[experimental] ZnO (film, reactively sputtered film, spectroscopic ellipsometry): optical gap = 3.37 eV
[experimental] NaCl (absorption edge, approximate): optical gap = 8.0 eV
[experimental] WO3 (powder, monoclinic, direct-gap Tauc plot, micron-size nanosheet clusters, untreated, diffuse reflectance Tauc plot): optical gap = 2.77 eV
[experimental] ZnO (P63mc, film, wurtzite, undoped, direct, sputtered on quartz, Tauc plot): optical gap = 3.24 eV
[experimental] CuI (film, cubic, polycrystalline film grown by SILAR): optical gap = 2.97 eV
[experimental] Si0.81H0.19 (amorphous, film, a-Si:H, 19 at.% H by infrared, light-soaked, deposited at 275 C, Tauc plot): optical gap = 1.74 eV
[experimental] EuS (absorption edge): optical gap = 1.65 eV
[experimental] NiO (approximate value, optical data): optical gap = 4.0 eV
[experimental] Ta2O5 (film, undamaged region, indirect-type Tauc exponent, Tauc plot): optical gap = 4.02 eV
[experimental] S (α, optical, 300 K): optical gap = 2.6 eV
[experimental] Al0.0927Ga0.9073N (P63mc, film, wurtzite, n-type unintentionally doped, on sapphire, UV-VIS transmission, 298 K): optical gap = 3.71 eV
[experimental] ZnO (film, Al-doped, sputtered in Ar at 300 C, Tauc plot, 298 K): optical gap = 3.39 eV
[experimental] NiO (film, annealed): optical gap = 3.25 eV
[experimental] NiO (crystalline, direct): optical gap = 3.8 eV
[experimental] SrTiO3: optical gap = 3.2 eV
[experimental] MgO: optical gap = 7.16 eV